Reported measurements

formula, source, refractive index
"CaMgSi2O6 (C2/c, at 589 nm, diopside, natural, about 2% Fe, least principal value)", measured, 1.669
"CoTh(NO3)6(H2O)8 (at 589 nm, middle principal value)", measured, 1.54
KIO4 (at 589 nm), measured, 1.63
"AgAsS2 (C2/c, at 589 nm, smithite, middle principal value)", measured, 3.27
"Ca2Mg11(CO3)9(HCO3)4(OH)4(H2O)6 (R32, at 589 nm, sergeevite, average index of fine-grained aggregate)", measured, 1.581
"Rb2Mn(SO4)2(H2O)6 (at 434 nm, least principal value, 298 K)", measured, 1.4864
"GaSb (at 1550 nm, at absorption edge, 80 K)", measured, 3.92
"Mg2GeO4 (at 589 nm, olivine, greatest principal value)", measured, 1.765
Cr (at 775 nm), measured, 4.07
Bi12TiO20 (at 633 nm), measured, 2.58
"GaP (F-43m, zincblende, 298 K)", measured, 3.45
"InSb (at 413 nm, 300 K)", measured, 3.37
"Nb2O5 (amorphous, film, at 550 nm, dual ion beam sputtered, as deposited)", measured, 2.3
"CuCl2(H2O)2 (at 589 nm, greatest principal value)", measured, 1.732
"CaFeSi2O6 (at 589 nm, hedenbergite, least principal value)", measured, 1.726
"Bi2O3 (film, at 600 nm)", measured, 2.7
"SiO2 (amorphous, average value)", measured, 1.458
"CaO (at 589 nm, cubic, free lime in cement clinker)", measured, 1.837
"PbU4O13(H2O)4 (at 589 nm, fourmarierite, greatest principal value)", measured, 1.89
"CaMgSi2O6 (at 589 nm, diopside, middle principal value)", measured, 1.685
"Mg0.5Fe0.5SiO3 (at 589 nm, clinohypersthene, least principal value)", measured, 1.71
"Na2Ca(SO4)2(H2O)1.5 (P21/m, at 589 nm, antofagastaite, greatest principal value)", measured, 1.51
"GaAs (at 10600 nm, zero field)", measured, 3.3
"CdTe (ceramic, at 3000 nm, hot-pressed)", measured, 2.69